Values from experiment

Q: What band gap has been measured for In2Te3 (defect zinc blende)?
A: 1.12 eV.

Q: What band gap has been measured for ZnGeN2 (orthorhombic, direct)?
A: 3.4 eV.

Q: What band gap has been measured for PbTe (halite, 298 K)?
A: 0.31 eV.

Task: give the experimental result for GaAs (298 K).
Answer: band gap 1.44 eV

Q: What band gap has been measured for Pb0.83Sn0.17Te (direct, 77 K)?
A: 0.11 eV.

Task: give the experimental result for GaP (300 K).
Answer: band gap 2.32 eV

Task: give the experimental result for Li1.22Ag0.78ZnSnS4 (orthorhombic).
Answer: band gap 2.2 eV

Task: give the experimental result for AgI (approximate value).
Answer: band gap 3.1 eV

Q: What band gap has been measured for ZnS (β, 0 K)?
A: 3.6 eV.

Q: What band gap has been measured for InSb (extrapolated to 0 K, Varshni fit, 0 K)?
A: 0.24 eV.

Task: give the experimental result for Al2O3 (α, corundum).
Answer: band gap 8.3 eV

Q: What band gap has been measured for InP (direct (Γ), extrapolated to 0 K, 0 K)?
A: 1.42 eV.